Reported measurements

- UO2 (298.15 K): standard entropy (lab-measured) 77.03 J/(mol K)
- YbCl3(H2O)6 (298 K): standard entropy (lab-measured) 393 J/(mol K)
- ZnS (F-43m, zinc blende, 298 K): standard entropy (lab-measured) 58 J/(mol K)
- Ti4O7 (298 K): standard entropy (lab-measured) 198.74 J/(mol K)
- ZnO: standard entropy (lab-measured) 43.72 J/(mol K)
- SbI3 (hexagonal, 298 K): standard entropy (lab-measured) 215.5 J/(mol K)
- CoSb (γ, 298 K): standard entropy (lab-measured) 70.7 J/(mol K)
- Fe3O4 (magnetite, 298 K): standard entropy (lab-measured) 145.27 J/(mol K)
- FeS (α, hexagonal): standard entropy (lab-measured) 60 J/(mol K)
- Si (Fd-3m, A4, 298 K): standard entropy (lab-measured) 18.72 J/(mol K)
- InAs (cubic, 298 K): standard entropy (lab-measured) 75.7 J/(mol K)
- CaAl2SiO6 (Ca-Al pyroxene, 298.15 K): standard entropy (lab-measured) 141.61 J/(mol K)